- Pb3MgNb2O9 (film, 1 kHz-1 MHz, low field): static permittivity (experimental) 1800
- PbCO3 (cerussite, field along vibration direction of least refractive index, least principal value): static permittivity (experimental) 19.2
- Yb2BaCu0.25Zn0.75O5 (ceramic, microwave frequency): static permittivity (experimental) 14.9
- (PbMg0.3333Nb0.6667O3)0.75(PbTiO3)0.25 (ceramic, eps33, constant stress, along poling axis): static permittivity (experimental) 1167
- PbSe (1e+17 carriers per cm³, n-type, 300 K): static permittivity (experimental) 203
- BaTiO3 (tetragonal, small-signal, approximate, along c, 298 K): static permittivity (experimental) 160
- BN (ceramic, hexagonal, hot-pressed, field parallel to pressing direction, 100 Hz to 100 MHz, 298 K): static permittivity (experimental) 4.15
- TiO2 (P42/mnm, polycrystal, rutile, randomly oriented crystals): static permittivity (experimental) 114
- Dy2O3 (cubic, Mn2O3 type): static permittivity (experimental) 11.1
- Ba0.39Sr0.61Nb2O6: static permittivity (experimental) 750
- La3Mg2NbO9 (ceramic, microwave frequency): static permittivity (experimental) 26.8
- Ca5(PO4)3F (fluorapatite, at 1 kHz, melt-grown, 5 wt% CaF2 deficient, in the basal plane): static permittivity (experimental) 9.5